Experimental results

composition & method & melting point [K] \\
\hline
ZrO2 & experiment & 2922 \\
K2SO4 (I) & experiment & 1342 \\
FeO & experiment & 1641 \\
Cu (polycrystal, annealed, 99.9% plus purity) & experiment & 1355 \\